Values from experiment

| composition | bulk modulus [GPa], measured |
|---|---|
| GaN (hexagonal, isotropic Voigt average from measured single-crystal stiffnesses) | 193 |
| C70 (mcc, 236 K) | 10 |
| C (three-dimensional C60 polymer, Vinet equation of state fit) | 280 |
| Nb (Im-3m, bcc) | 171 |
| Si (4-coordinated) | 98 |
| SiO2 (α-cristobalite, adiabatic, Voigt-Reuss-Hill average, 298 K) | 16 |
| Sr (Fm-3m, fcc) | 12 |
| Pd (298 K) | 193 |
| Pd (from cubic single-crystal elastic constants, 300 K) | 193 |
| NaClO3 (cubic, adiabatic, from single-crystal constants, 298 K) | 26 |
| GaSb (4-coordinated) | 56 |
| Ca0.68Na3.32Al3.51Si8.49O24(CO3)0.17Cl0.83 (scapolite, isothermal, linear P-V fit) | 60 |
| Pt (isothermal, from equation-of-state fit, 300 K) | 277 |
| Ni (extrapolated to 0 K) | 188 |
| MgO (adiabatic, 300 K) | 164 |
| Hf | 110 |
| TlBr (from single-crystal elastic constants, 293 K) | 22 |
| Er | 44 |
| Cd (polycrystal) | 48 |
| Al2O3 (ceramic, hot-pressed, density 3.92 g/cm3) | 250 |
| Ni (polycrystal, soft nickel, 298 K) | 177 |
| LiH (polycrystal, 6Li isotope, adiabatic, 298 K) | 31 |
| H2 (solid, isothermal) | 0.2 |
| LiNbO3 (R3c) | 112 |
| Pt (Fm-3m, fcc) | 278 |
| Sm (trigonal) | 38 |
| NH4Al(SO4)2(H2O)12 (alum, from single-crystal elastic constants, 298 K) | 16 |
| Au | 180 |
| Nb2SnC (MAX 211) | 180 |
| NH4Cl (solid, adiabatic, 298 K) | 18 |